{"formula": "LiNbO3 (maximum value)", "source": "measured", "spontaneous polarisation [μC/cm²]": 71}
{"formula": "BiFeO3", "source": "measured", "spontaneous polarisation [μC/cm²]": 100}
{"formula": "BaTiO3 (perovskite)", "source": "measured", "spontaneous polarisation [μC/cm²]": 26}
{"formula": "KNbO3 (saturation polarisation, at Curie temperature, 707 K)", "source": "measured", "spontaneous polarisation [μC/cm²]": 26}
{"formula": "KH2AsO4 (far below Curie point, along c)", "source": "measured", "spontaneous polarisation [μC/cm²]": 5}
{"formula": "LiTaO3 (congruent-grown)", "source": "measured", "spontaneous polarisation [μC/cm²]": 50}
{"formula": "YMnO3 (hexagonal, bulk)", "source": "measured", "spontaneous polarisation [μC/cm²]": 5.5}
{"formula": "BaNiF4 (BaMnF4 type, along a, 300 K)", "source": "measured", "spontaneous polarisation [μC/cm²]": 6.7}
{"formula": "Pb0.92Bi0.07La0.01(Fe0.405Nb0.325Zr0.27)O3 (film, approximate, sputtered film, hysteresis loop at 20 kHz)", "source": "measured", "spontaneous polarisation [μC/cm²]": 20}
{"formula": "BiFeO3 (R3c)", "source": "measured", "spontaneous polarisation [μC/cm²]": 100}
{"formula": "NH4In(SO4)2(H2O)12 (along [111], 125 K)", "source": "measured", "spontaneous polarisation [μC/cm²]": 1.2}
{"formula": "KH2PO4 (ferroelectric phase below 123 K, along c)", "source": "measured", "spontaneous polarisation [μC/cm²]": 4.75}
{"formula": "BaTiO3 (P4mm, tetragonal)", "source": "measured", "spontaneous polarisation [μC/cm²]": 27}
{"formula": "BiFeO3 (film, perovskite, approximate, epitaxial strained film)", "source": "measured", "spontaneous polarisation [μC/cm²]": 95}
{"formula": "(NH4)2SO4 (213 K)", "source": "measured", "spontaneous polarisation [μC/cm²]": 0.45}
{"formula": "KH2PO4", "source": "measured", "spontaneous polarisation [μC/cm²]": 4.75}
{"formula": "Bi0.465Na0.465Ba0.07TiO3 (film, remanent polarisation)", "source": "measured", "spontaneous polarisation [μC/cm²]": 15}
{"formula": "BiFeO3 (film, perovskite, approximate, pseudo-cubic axes, along [111])", "source": "measured", "spontaneous polarisation [μC/cm²]": 90}
{"formula": "LiTaO3 (stoichiometric)", "source": "measured", "spontaneous polarisation [μC/cm²]": 50}
{"formula": "LiTaO3 (approximate, along c)", "source": "measured", "spontaneous polarisation [μC/cm²]": 50}
{"formula": "La0.5Bi0.5Mn0.5Fe0.5O3 (remnant, poling field 3.2 kV/cm, 10 K)", "source": "measured", "spontaneous polarisation [μC/cm²]": 0.3}
{"formula": "BaNiF4", "source": "measured", "spontaneous polarisation [μC/cm²]": 6.7}
{"formula": "SrBi2Ta2O9", "source": "measured", "spontaneous polarisation [μC/cm²]": 19}
{"formula": "Ca2B6O11(H2O)5 (along b, 203 K)", "source": "measured", "spontaneous polarisation [μC/cm²]": 0.65}
{"formula": "Bi4Ti3O12 (major component in the a-b plane, approximate, in the basal plane)", "source": "measured", "spontaneous polarisation [μC/cm²]": 50}
{"formula": "KH2PO4 (saturated polarisation)", "source": "measured", "spontaneous polarisation [μC/cm²]": 5}
{"formula": "PbTiO3 (perovskite, 298 K)", "source": "measured", "spontaneous polarisation [μC/cm²]": 75}
{"formula": "BaTiO3 (perovskite, maximum value)", "source": "measured", "spontaneous polarisation [μC/cm²]": 26}
{"formula": "PbTa2O6 (300 K)", "source": "measured", "spontaneous polarisation [μC/cm²]": 10}
{"formula": "CaB3O4(OH)3(H2O) (colemanite, either room-temperature or maximum value)", "source": "measured", "spontaneous polarisation [μC/cm²]": 0.65}
{"formula": "Pb(Fe0.5Ta0.5)O3 (120 K)", "source": "measured", "spontaneous polarisation [μC/cm²]": 28}
{"formula": "K0.95Li0.05Ta0.45Nb0.55O3 (298 K)", "source": "measured", "spontaneous polarisation [μC/cm²]": 10.8}